{"formula": "Mn9Mg4Zn2As2Si2O17(OH)14 (macgovernite, natural mineral)", "source": "experimental", "density [g/cm³]": 3.719}
{"formula": "Zn4Si2O7(OH)2(H2O) (Imm2, hemimorphite)", "source": "experimental", "density [g/cm³]": 3.48}
{"formula": "As (rhombohedral)", "source": "experimental", "density [g/cm³]": 5.7}
{"formula": "Au (293 K)", "source": "experimental", "density [g/cm³]": 19.2}
{"formula": "VClO", "source": "experimental", "density [g/cm³]": 3.45}
{"formula": "V6O13", "source": "experimental", "density [g/cm³]": 3.91}
{"formula": "Sm3Fe5O12 (Ia-3d, garnet)", "source": "experimental", "density [g/cm³]": 6.235}
{"formula": "Tm (293 K)", "source": "experimental", "density [g/cm³]": 9.322}
{"formula": "(Y2O3)0.91(ThO2)0.09 (cubic, X-ray density)", "source": "experimental", "density [g/cm³]": 5.29}
{"formula": "RbBr (Fm-3m, NaCl structure, X-ray density, 298 K)", "source": "experimental", "density [g/cm³]": 3.349}
{"formula": "Na2HAsO4(H2O)7", "source": "experimental", "density [g/cm³]": 1.9}
{"formula": "Nd (α, hexagonal, 293 K)", "source": "experimental", "density [g/cm³]": 7.007}